HfBr4 | lab-measured | melting point 697 K
V | lab-measured | melting point 2225 K
BeAl2O4 (orthorhombic, approximate) | lab-measured | melting point 2155 K
ZrI4 | lab-measured | melting point 772 K
Te2Br (Pnma, orthorhombic) | lab-measured | melting point 498 K
AsH3 | lab-measured | melting point 156.28 K
GaS | lab-measured | melting point 1218 K
As | lab-measured | melting point 1090 K
Cu2ZnSnS4 (incongruent, peritectic) | lab-measured | melting point 1253 K
Tb (I) | lab-measured | melting point 1630 K
Fe (δ (bcc)) | lab-measured | melting point 1811 K
Os | lab-measured | melting point 3283 K
N2 (solid, at 1 atm) | lab-measured | melting point 63.29 K
Zr (polycrystal, commercial, 1.9% Hf, annealed) | lab-measured | melting point 2133 K
Tl2S (congruent) | lab-measured | melting point 728 K
ZnI2 | lab-measured | melting point 721 K
Ti (Im-3m, β (bcc, A2)) | lab-measured | melting point 1939 K
GaTe | lab-measured | melting point 1108 K
Cu3Ge | lab-measured | melting point 1022 K
Po (I) | lab-measured | melting point 527 K
P (P4) | lab-measured | melting point 317.31 K
N2O4 (solid) | lab-measured | melting point 263.7 K
PuF6 | lab-measured | melting point 325.15 K
Fe (Armco iron) | lab-measured | melting point 1808 K
KSb (P21/c) | lab-measured | melting point 883 K
Be3N2 | lab-measured | melting point 2472 K
Cu6Gd (incongruent) | lab-measured | melting point 1157 K
Tb3Ga5O12 | lab-measured | melting point 1983 K
CaB2O4 | lab-measured | melting point 1435 K
USi2 | lab-measured | melting point 1970 K
H2O (P63/mmc, ice Ih) | lab-measured | melting point 273.1 K
Be (P63/mmc, hcp) | lab-measured | melting point 1555 K